composition	saturation moment per atom (measured) [μB]
Dy	10.1
Fe0.6Rh0.4 (0 K)	2.26
SrRuO3 (orthorhombic, low temperature)	0.28
Ba2Co2Fe12O22 (Y-type, 0 K)	0.258
Mn5Ge3	1.69
La0.6Sr0.4MnO3 (film, 100 nm epitaxial film on SrTiO3 (001), strained, 5 K)	0.7
Nd2Co7B3 (P6/mmm)	0.592
Co0.4Zn0.6Fe2O4 (Fd-3m, spinel, 0 K)	0.826